Laboratory data

| formula | hole mobility [cm²/(V s)], measured |
|---|---|
| AlAs0.16Sb0.84 (film, 1.4e+19 carriers per cm³, p-type, Be-doped, MBE, Hall, 77 K) | 160 |
| Ge (p-type, Ga-doped, 297 K Hall coefficient 410 cm3/C, Hall, 297 K) | 2160 |
| Si (298 K) | 490 |
| GaSb (largest measured, nearly pure, 300 K) | 1400 |
| CdTe (drift, 300 K) | 100 |
| Si (film, 3.7e+16 carriers per cm³, p-type, Ga-doped, LPE from In, cooled 0.5 C/min) | 263 |
| Ag2S (α, monoclinic) | 18 |
| ZnSe (low carrier density, Hall, 300 K) | 30 |
| GaAs (1e+21 carriers per cm³, p++ heavily doped) | 18 |
| GaP (F-43m, zincblende, Zn and Cd doped, 1-6e16 cm-3, 300 K) | 120 |
| MnTe (8e+19 carriers per cm³, p-type, hole density as measured at 77 K, 77 K) | 90 |
| CdTe | 120 |